| compound | unit cell, measured |
|---|---|
| Zr(HPO3)2 (P-3, powder, α) | a = 5.418 Å, c = 5.579 Å |
| Ta2Si (tetragonal) | c = 5 Å |
| Zn3Pb3TeV2O14 (trigonal) | a = 8.608 Å, c = 5.186 Å |
| (NO)3Gd2(NO3)9 (P4132) | a = 13.397 Å |
| Ti2S3 (40-layer polytype) | a = 3.42 Å |
| TlPO4 (β-CrPO4 type) | a = 5.395 Å, b = 8.01 Å, c = 7.071 Å |
| La0.6Ba0.4MnO3 (perovskite, cubic or pseudocubic perovskite cell; oxygen content given as 3-x) | a = 3.9 Å |
| NaMgAl(SO4)3 (R-3) | a = 8.303 Å, c = 21.87 Å |
| Ca10(PO4)6(OH)1.98F0.02 (P63/m, apatite) | a = 9.427 Å |
| CuGd3SnS7 (hexagonal) | a = 9.8 Å |
| Th2N2P (P-3m1, hexagonal La2O3 type) | a = 4.006 Å, c = 6.846 Å |
| GdGa (TlI type, Amma setting) | b = 4.341 Å, c = 11.02 Å |